- LiNbO3 (R3c, unclamped (constant stress), along c): static permittivity (measured) 30
- CaMgSi2O6 (ceramic, diopside, at microwave frequency): static permittivity (measured) 7.6
- SiC (P63mc, 4H, in the basal plane): static permittivity (measured) 10
- CdS (hexagonal 6mm, constant stress, along c, 298 K): static permittivity (measured) 10
- Pb(Zr0.49Ti0.51)0.94Mn0.021Sb0.016Dy0.008W0.014O3 (P4mm, ceramic, tetragonal perovskite, at 1 kHz, ceramic of density 7.05 g/cm3, 298 K): static permittivity (measured) 680
- Mg2SiO4 (at 1 MHz, 298 K): static permittivity (measured) 6.2
- AlN (ceramic, at 1 MHz, typical commercial ceramic, 298 K): static permittivity (measured) 8.6
- Ca0.85Nd0.1Ti0.5(Mg0.33Nb0.67)0.5O3 (ceramic, microwave frequency): static permittivity (measured) 54
- Ca3Nb2O8 (ceramic, at 5.9 GHz): static permittivity (measured) 38
- GaAs (semi-insulating, microwave substrate): static permittivity (measured) 13
- CuInSe2: static permittivity (measured) 15
- SiO2 (amorphous, film, thermal oxide, approximate): static permittivity (measured) 3.9
- ZrSiO4 (I41/amd, zircon, along c): static permittivity (measured) 11
- Pb0.9Bi0.1ZrO3 (ceramic, orthorhombic perovskite, approximate): static permittivity (measured) 430
- AlN (ceramic, sintered substrate): static permittivity (measured) 9.2
- LiF (at 10 GHz, 293 to 298 K): static permittivity (measured) 9.1
- CaCO3 (aragonite, at about 100 MHz, along a): static permittivity (measured) 9.8
- Nb2O5 (along b): static permittivity (measured) 30
- CdSe (P63mc, wurtzite, along c): static permittivity (measured) 11
- Al2O3 (ceramic, 99% alumina, at 3 GHz): static permittivity (measured) 8.9
- C (diamond): static permittivity (measured) 5.7
- CsH2AsO4 (clamped, along c): static permittivity (measured) 34
- LiTaO3 (along a, 298 K): static permittivity (measured) 54
- RbI: static permittivity (measured) 5